Nb2AsC (along a) by measurement -> linear thermal expansion coefficient 2.9 10⁻⁶/K
CuCl (cubic, 313 to 413 K) by measurement -> linear thermal expansion coefficient 10 10⁻⁶/K
BN (P63/mmc, hexagonal, along a, 293 K) by measurement -> linear thermal expansion coefficient -2.9 10⁻⁶/K
NaI (Tl-doped scintillator) by measurement -> linear thermal expansion coefficient 47.4 10⁻⁶/K
Ge (diamond) by measurement -> linear thermal expansion coefficient 5.75 10⁻⁶/K
Al2O3 (ceramic, 99.8% alumina, commercial grade, 298 to 1273 K) by measurement -> linear thermal expansion coefficient 8 10⁻⁶/K
ZrSiO4 (mean coefficient, labelled room temperature) by measurement -> linear thermal expansion coefficient 4.2 10⁻⁶/K
LiCl (123 K) by measurement -> linear thermal expansion coefficient 30.6 10⁻⁶/K
Cu (polycrystal, hard drawn, electrical conductor grade) by measurement -> linear thermal expansion coefficient 17 10⁻⁶/K
Na by measurement -> linear thermal expansion coefficient 71 10⁻⁶/K
BeO (ceramic, sintered, 3.5% porosity, 296 K) by measurement -> linear thermal expansion coefficient 6 10⁻⁶/K
Fe (373 K) by measurement -> linear thermal expansion coefficient 12.6 10⁻⁶/K
CdGeP2 (300 K) by measurement -> linear thermal expansion coefficient 3.2 10⁻⁶/K
Cu (approximate value, 273 K) by measurement -> linear thermal expansion coefficient 17 10⁻⁶/K
UN (293 K) by measurement -> linear thermal expansion coefficient 7.4 10⁻⁶/K
Bi (rhombohedral) by measurement -> linear thermal expansion coefficient 12.4 10⁻⁶/K